Mg2Al4Si5O18 (at 589 nm, cordierite, single value listed) by measurement -> refractive index 1.54
NaCl (Fm-3m, at 78000 nm, rock salt) by measurement -> refractive index 3.2
SmCl3(H2O)6 (at 589 nm, least principal value) by measurement -> refractive index 1.564
CoSeO4(H2O)6 (at 589 nm, monoclinic, greatest principal value) by measurement -> refractive index 1.5227
YVO4 (I41/amd, in the basal plane) by measurement -> refractive index 1.93
ZnS (at 589.3 nm, birefringent uniaxial crystal, along c) by measurement -> refractive index 2.378
(NH4)2SO4 (Pnma, at 671 nm, mascagnite, Li line, greatest principal value) by measurement -> refractive index 1.5297
NaCa2Mg5AlSi7O22(OH)2 (at 589 nm, edenite, anisotropic crystal) by measurement -> refractive index 1.63
S (Fddd, at 589 nm, orthorhombic, least principal value) by measurement -> refractive index 1.958
K2SiF6 by measurement -> refractive index 1.34
TiO2 (Pbca, at 491.6 nm, brookite, greatest principal value) by measurement -> refractive index 2.809
LiI (activated scintillator) by measurement -> refractive index 1.95
NaH2PO4(H2O)2 (at 589 nm, anisotropic crystal) by measurement -> refractive index 1.4629
AlN by measurement -> refractive index 2.15
CdTe (at 14000 nm) by measurement -> refractive index 2.693
SiO (film, at 1550 nm) by measurement -> refractive index 1.9
SrF2 (at 589 nm, cation coordination 8, mean if anisotropic) by measurement -> refractive index 1.435
RbTiOPO4 (at 633 nm, middle principal value) by measurement -> refractive index 1.7992
Mg4(CO3)3(OH)2(H2O)3 (at 589 nm, hydromagnesite, anisotropic crystal) by measurement -> refractive index 1.53
Be2SiO4 (R-3, at 670 nm, phenakite, relative to air, along c) by measurement -> refractive index 1.6664
In0.65Ga0.35As0.79P0.21 by measurement -> refractive index 3.54
Mg(OH)2 (P-3m1, at 589.3 nm, brucite) by measurement -> refractive index 1.56
SrTiO3 (at 589 nm) by measurement -> refractive index 2.409
C (P63/mmc, at 1550 nm, graphite, in the basal plane) by measurement -> refractive index 3.576
MgO (Fm-3m, at 589 nm, periclase, synthetic) by measurement -> refractive index 1.738
Ca4Na2Al4(PO4)4O2F6(H2O)5 (at 589 nm, morinite, middle principal value) by measurement -> refractive index 1.563
RbBr (at 488 nm) by measurement -> refractive index 1.56
NH4H2PO4 (at 656.3 nm, along c) by measurement -> refractive index 1.4763
Ce(NO3)3(H2O)6 (at 589 nm, middle principal value) by measurement -> refractive index 1.592
LiAlSiO4 (at 589 nm, eucryptite, hexagonal, in the basal plane) by measurement -> refractive index 1.524
KAl2(AlSi3O10)(OH)2 (at 589 nm, muscovite, fast axis in cleavage plane, typical specimen) by measurement -> refractive index 1.5941
Si (near infrared) by measurement -> refractive index 3.45